Values from experiment

Experiments find that Na0.44Ca0.56Al1.56Si2.44O8 (plagioclase) has an elastic constant C15 of -8.1 GPa. Experiment gives Ga2O3 (β, 298 K) an elastic constant C15 of -4 GPa. Experiment gives CaMgSi2O6 (diopside, 298 K) an elastic constant C15 of 17 GPa. Experiments find that KAlSi3O8 (feldspar (microcline), monoclinic setting, 298 K) has an elastic constant C15 of -3.3 GPa. Experiment gives CaSO4(H2O)2 (gypsum, 298 K) an elastic constant C15 of -7 GPa.